- FeVO3 (approximate; small spontaneous net moment vanishes): Curie temperature (measured) 445 K
- La0.5Nd0.15Ca0.35MnO3 (Pnma, polycrystal, orthorhombic perovskite): Curie temperature (measured) 206 K
- La0.7Sr0.3MnO3 (R-3c, rhombohedral, approximate): Curie temperature (measured) 370 K
- Lu2V2O7 (Fd-3m, pyrochlore): Curie temperature (measured) 73 K
- Fe (solid sphere specimen, purified iron): Curie temperature (measured) 1040 K
- Pt0.988Co0.012: Curie temperature (measured) 8.4 K
- Er0.4Ho0.6Rh4B4 (polycrystal): Curie temperature (measured) 3.5 K
- Cu1.65Fe1.35O3.35F0.65 (Fd-3m, spinel): Curie temperature (measured) 603 K
- La0.7Ca0.3MnO3 (ceramic, approximate value): Curie temperature (measured) 260 K
- Pr0.64Ca0.36Mn0.97Cr0.03O3: Curie temperature (measured) 130 K
- TmFe10Mo2 (I4/mmm, ThMn12 type): Curie temperature (measured) 290 K
- Ni0.70Zn0.275Co0.04Fe1.985O4.0005 (ceramic): Curie temperature (measured) 695 K
- Fe0.9Cr0.1BO3: Curie temperature (measured) 335 K
- USbTe (P4/nmm, ZrSiS type): Curie temperature (measured) 127 K
- Np2C3: Curie temperature (measured) 109 K
- (Cr0.925Mn0.075)2GeC (polycrystal): Curie temperature (measured) 115 K